Measured properties

When Al2O3 (film on (-201) Ga2O3, with Ga2O3, Al2O3's edge is higher) is measured, the size of the conduction band offset is 1.6 eV.

When GaSb (film, approximate, strained-layer superlattice, with AlSb, AlSb's edge is higher) is measured, the size of the conduction band offset is 0.5 eV.

Researchers measured Ga2O3 (SiO2 by PECVD, with SiO2, SiO2's edge is higher) and found that its size of the conduction band offset is 3.1 eV.

Researchers measured CdS (film, chemical bath SnS; from valence offset and gaps, with SnS, SnS's edge is higher) and found that its size of the conduction band offset is 0.49 eV.

Researchers measured Ga2O3 (film, thermally oxidised, with GaN, Ga2O3's edge is higher) and found that its size of the conduction band offset is 0.1 eV.

When InN (MgO(111) on InN, with MgO) is measured, the size of the conduction band offset is 5.5 eV.

Researchers measured Si (amorphous, film, electron barrier, jet vapor deposited nitride, with Si3N4, Si3N4's edge is higher) and found that its size of the conduction band offset is 2.1 eV.

When Al2O3 (4H-SiC, with SiC, Al2O3's edge is higher) is measured, the size of the conduction band offset is 1.7 eV.

Researchers measured GaN (approximate value, with AlN) and found that its size of the conduction band offset is 1.8 eV.

When Si (amorphous oxide, with SiO2, SiO2's edge is higher) is measured, the size of the conduction band offset is 3.1 eV.